With an energy gap of approximately 2.32 eV, lead(II) iodide (PbI2) is a semiconductor.

It takes 1.55 eV to lift an electron across the energy gap of Cu2PbGeS4.